Measured properties

Q: What unit cell has been measured for Ca5(SiO4)2F2 (reinhardbraunsite (humite group), P2_1/b, synthetic F end member)?
A: a = 5.046 Å, b = 11.492 Å, c = 8.777 Å.

Task: give the experimental result for AlAu2Mn (Fm-3m, Cu2AlMn type (L21)).
Answer: unit cell a = 6.358 Å

Q: What unit cell has been measured for VPt3 (I4/mmm, TiAl3 type (DO22))?
A: a = 3.86 Å.

Task: give the experimental result for TiU2 (P6/mmm, AlB2 type).
Answer: unit cell c = 2.844 Å